Reported measurements

By experiment, one obtains for CsMg0.99Co0.01Cl3 (fit above 160 K, for Co, along c) an effective paramagnetic moment of 5.7 μB. Measurements on Gd3Ni (for Gd) yield an effective paramagnetic moment of 8.1 μB. Measurements on DyRhIn5 (for Dy, along [100]) yield an effective paramagnetic moment of 11 μB. Measurements on Ge0.8Mn0.2Te (for Mn) yield an effective paramagnetic moment of 5 μB. By experiment, one obtains for TbN (Fm-3m, NaCl type, for Tb) an effective paramagnetic moment of 9.5 μB. Measurements on Ni0.0766Mg0.9234O (powder, rock-salt, high-surface-area powder outgassed at 800 C, temperature-independent term subtracted, for Ni, 77 to 373 K) yield an effective paramagnetic moment of 3.3 μB. Measurements on Yb2Ni12P7 (P-6, Zr2Fe12P7 type, Curie-Weiss fit, for Yb, 50 to 298 K) yield an effective paramagnetic moment of 4.5 μB. By experiment, one obtains for FeSn2 (I4/mcm, for Fe) an effective paramagnetic moment of 3.4 μB. By experiment, one obtains for EuHg3 (P63/mmc, MgCd3 type, for Eu) an effective paramagnetic moment of 7.6 μB. Measurements on Ce0.4Nd0.6Al2 (average over both rare earths) yield an effective paramagnetic moment of 3.2 μB. By experiment, one obtains for Fe7S8 (for Fe) an effective paramagnetic moment of 5.9 μB. By experiment, one obtains for Fe2O3 (amorphous, film, sample with Néel temperature 80 K, for Fe) an effective paramagnetic moment of 2.5 μB.